Values from experiment

compound & method & linear thermal expansion coefficient [10⁻⁶/K] \\
\hline
LiNbO3 (Nd- and MgO-doped, along a) & experiment & 16.7 \\
Al2O3 (ceramic, hot pressed, 100% dense, 293 to 1273 K) & experiment & 8.01 \\
Nb5Si3 (polymorph not clearly stated, along a, 300 K) & experiment & 8.7 \\
MgSiO3 & experiment & 12 \\
Ti (293 K) & experiment & 8.41 \\
Ag (273 to 373 K) & experiment & 18.7 \\
Au (293 K) & experiment & 13 \\
Pb(Mg0.2233Nb0.4467Ti0.33)O3 (mean value deduced from published expansion data, 298 to 873 K) & experiment & 8.1 \\
Re (P63/mmc, hcp, 298 to 1273 K) & experiment & 6.88 \\
Ni (1000 K) & experiment & 18.2 \\
ThO2 (298 to 773 K) & experiment & 8.63 \\
TiC (CVD fiber) & experiment & 7.6 \\